Bi₂InTaO₇ is a semiconductor whose band gap is approximately 2.81 eV.

For CuTa₂O₆, E_g = 2.4 eV.